Reported measurements

When La0.7Sr0.1Ca0.2Mn0.9Cr0.1O3 is measured, the Curie temperature is 255 K.

Researchers measured Co2FeGe (Fm-3m, L2_1) and found that its Curie temperature is 981 K.

Researchers measured Sn0.95Fe0.05O2 (film, dilute magnetic oxide thin film) and found that its Curie temperature is 610 K.

When CrVF5 is measured, the Curie temperature is 40 K.